[measured] Mg2Al14O23 (spinel, synthetic, given as specific gravity): density = 3.61 g/cm³
[measured] PbSe (Fm-3m, clausthalite, given as specific gravity, natural mineral): density = 8.08 g/cm³
[measured] Be (hcp, 298 K): density = 1.84 g/cm³
[measured] SrO2: density = 4.78 g/cm³
[measured] NCl3 (Pnma): density = 2.05 g/cm³
[measured] Au2Bi (Fd-3m, maldonite, Cu2Mg type, X-ray density, 298 K): density = 15.891 g/cm³
[measured] Al2BeO4 (chrysoberyl, 298 K): density = 3.72 g/cm³
[measured] N2 (solid, 63 K): density = 0.954 g/cm³
[measured] SiO2 (P41212, cristobalite): density = 2.3 g/cm³
[measured] Na8(Al6Si6O24)(SO4)(H2O) (nosean, calculated from X-ray cell): density = 2.21 g/cm³
[measured] Zr (grade 702, commercial purity, 298 K): density = 6.51 g/cm³
[measured] TiNiSn (F-43m, powder, AgAsMg type): density = 7.14 g/cm³
[measured] LiAlO2 (R-3m, α): density = 3.401 g/cm³
[measured] Na2GeO3(H2O)7 (orthorhombic): density = 2.05 g/cm³
[measured] Mg3Si4O10(OH)2 (talc, filler, printed as specific gravity): density = 2.75 g/cm³
[measured] NiO (bunsenite): density = 6.7 g/cm³